Measured properties

composition	size of the valence band offset (experimental) [eV]
ZnSe (film, (001) face, zincblende, Se-rich interface, MBE-grown, with GaAs, GaAs's edge is higher)	0.58
CuIn3Se5 (film, with CdS, CuIn3Se5's edge is higher)	0.9